Measured properties

formula, source, refractive index
"Al2O3 (R-3c, at 500 nm, sapphire)", experimental, 1.77
"LiIO3 (at 750 nm, hexagonal, in the basal plane)", experimental, 1.8713
"Nd2(SO4)3(H2O)5 (at 589 nm, greatest principal value)", experimental, 1.608
AlAs (300 K), experimental, 3.2
"CdSe (at 4000 nm, in the basal plane, 298 K)", experimental, 2.4491
Rb2AmF6 (greatest principal value), experimental, 1.523
"Ca3Fe2(SiO4)3 (Ia-3d, at 589 nm, garnet, pure synthetic end member)", experimental, 1.887
"ZnS (at 589 nm, sphalerite, mean index)", experimental, 2.37
"K2SO4 (at 589 nm, arcanite, orthorhombic)", experimental, 1.494
"MgHBO3 (at 589 nm, greatest principal value)", experimental, 1.6
"PbSeO3 (P21/m, at 589 nm, molybdomenite, greatest principal value)", experimental, 2.14
"Mn7(AsO4)2(OH)8 (at 589 nm, allactite, single value)", experimental, 1.772
"ZnS (at 589 nm, sphalerite)", experimental, 2.369
"SiC (6H, along c)", experimental, 2.69
"Y2O3 (film, at 900 nm, substrate 250 C)", experimental, 1.83
"Na2SO4 (at 589 nm, thenardite, optically anisotropic)", experimental, 1.477
"MnSO4(H2O) (at 589 nm, szmikite, single value)", experimental, 1.595
"MgZr(PO4)2(H2O)4 (at 589 nm, least principal value)", experimental, 1.597
"SiO2 (C2/c, at 589 nm, coesite, mean index)", experimental, 1.59
MnSiF6(H2O)6 (at 589 nm), experimental, 1.357
"MnSO4(H2O)5 (P-1, at 589 nm, middle principal value)", experimental, 1.508
"(NPCl2)3 (Pnma, at 589 nm, least principal value, 298 K)", experimental, 1.619
Fe3O4 (visible light), experimental, 2.3
"CaAl2Si2O8 (at 589 nm, anorthite, triclinic, greatest principal value)", experimental, 1.588
"CaCO3 (at 590 nm, listed for 560 and 590 nm, in the basal plane)", experimental, 1.66
"ZrSiO4 (at 589 nm, zircon, least principal value)", experimental, 1.92
"BaCa(CO3)2 (at 589 nm, alstonite, mean value, least principal value)", experimental, 1.5255
Cr (at 10600 nm), experimental, 11
LiTiCl4 (least principal value), experimental, 1.876
"PbNb4O11 (at 457.9 nm, along b, 298 K)", experimental, 2.4766
"CaMg(CO3)2 (at 589 nm, dolomite, mean over polarisations)", experimental, 1.59
"Al0.75Ga0.25As (film, at 1310 nm)", experimental, 3.08